{"formula": "Mg3N2 (298 K)", "source": "measured", "formation enthalpy [kJ/mol]": -462}
{"formula": "IrSi (298 K)", "source": "measured", "formation enthalpy [kJ/mol]": -134}
{"formula": "BaO2 (298 K)", "source": "measured", "formation enthalpy [kJ/mol]": -630}
{"formula": "ZnCO3 (R-3c, smithsonite, 298 K)", "source": "measured", "formation enthalpy [kJ/mol]": -819}
{"formula": "Cu2O (298 K)", "source": "measured", "formation enthalpy [kJ/mol]": -170}
{"formula": "KMg3AlSi3O10F2 (fluor-phlogopite)", "source": "measured", "formation enthalpy [kJ/mol]": -6370}
{"formula": "Al2Se3 (hexagonal, 298 K)", "source": "measured", "formation enthalpy [kJ/mol]": -567}
{"formula": "Mg3Si4O10(OH)2 (talc, 298 K)", "source": "measured", "formation enthalpy [kJ/mol]": -5920}
{"formula": "AlF3 (alpha, 298 K)", "source": "measured", "formation enthalpy [kJ/mol]": -1500}
{"formula": "BN (298 K)", "source": "measured", "formation enthalpy [kJ/mol]": -252}
{"formula": "ZnCO3 (smithsonite, 298.15 K)", "source": "measured", "formation enthalpy [kJ/mol]": -817}
{"formula": "Na2SeO3 (298 K)", "source": "measured", "formation enthalpy [kJ/mol]": -959}